[measured] Pt0.826Rh0.174 (Fm-3m, fcc, Pt-10% Rh, taken as weight percent, 296 K): unit cell = a = 3.9 Å